Laboratory data

compound, source, hole mobility [cm²/(V s)]
"ZnO (p-type, N-doped, best value reached)", experimental, 25
"ZnSe (cubic, 298 K)", experimental, 28
"GaN (film, 1e+18 carriers per cm³, Mg-doped, about 1e20 cm-3 Mg, epitaxial, 300 K)", experimental, 10
"PbTe (1.2e+19 carriers per cm³, p-type, Au-doped 1.2e-2 at.%, Hall, 300 K)", experimental, 450
"Ga0.27In0.73P0.40As0.60 (F-43m, zincblende, p-type, acceptor density 1e17 cm-3, 300 K)", experimental, 80
"C (2.4e+18 carriers per cm³, graphite, majority carriers, natural single crystal, in the basal plane, 77 K)", experimental, 65300
"GaN (P63mc, wurtzite, low doping, about 1e15 cm-3, 298 K)", experimental, 30
"Si (Fd-3m, diamond, undoped, 300 K)", experimental, 450